Laboratory data

composition & method & resistivity [μΩ cm] \\
\hline
Rh (electrical conductivity) & experiment & 4.3 \\